Laboratory data

According to lab measurements, Cu0.7Zn0.3 (brass, nominal 70/30 composition, 293 K) has a resistivity of 6.1 μΩ cm.
According to lab measurements, TiC has a resistivity of 126 μΩ cm.
In the laboratory, Al (conductivity, rounded value) shows a resistivity of 2.5 μΩ cm.
In the laboratory, Ni3Al (polycrystal, annealed, residual resistivity 1.54 uohm cm, 300 K) shows a resistivity of 34 μΩ cm.
In the laboratory, Cu (electrolytic, 99.95% Cu, 293 K) shows a resistivity of 1.7 μΩ cm.
According to lab measurements, Pb (ideally pure element, intrinsic part, 200 K) has a resistivity of 14 μΩ cm.
According to lab measurements, Cu (annealed, 310 K) has a resistivity of 1.8 μΩ cm.
According to lab measurements, YB2 (P6/mmm, AlB2 type, in the basal plane) has a resistivity of 39 μΩ cm.
According to lab measurements, Pt0.903Mo0.097 (alloy wire, composition converted from percent taken as weight, 293 K) has a resistivity of 64 μΩ cm.
According to lab measurements, Na (conductivity, 273 K) has a resistivity of 4.2 μΩ cm.
In the laboratory, Bi (along c, 298 K) shows a resistivity of 130 μΩ cm.
According to lab measurements, Ag (225 K) has a resistivity of 1.2 μΩ cm.